Q: What Schottky barrier for electrons has been measured for GaAs ((100) face, n-type, 5 A Se interlayer, with Pd)?
A: 0.93 eV.

Task: give the experimental result for Si ((111) face, n-type, epitaxial type B NiSi2, with NiSi2).
Answer: Schottky barrier for electrons 0.79 eV

Q: What Schottky barrier for electrons has been measured for Si ((111) face, n-type, with Pt)?
A: 0.84 eV.

Q: What Schottky barrier for electrons has been measured for InP (n-type, with Cu, 300 K)?
A: 0.49 eV.

Task: give the experimental result for SiC (P63mc, (0001) face, 4H, n-type, as-deposited contact, with Ni).
Answer: Schottky barrier for electrons 1.45 eV

Q: What Schottky barrier for electrons has been measured for Si (n-type, typical value, with Al)?
A: 0.72 eV.

Task: give the experimental result for Si (n-type, approximate typical value, thin silicide layer forms at interface, with Ta).
Answer: Schottky barrier for electrons 0.59 eV

Task: give the experimental result for CdTe (low-resistivity n-type, with Mg).
Answer: Schottky barrier for electrons 0.4 eV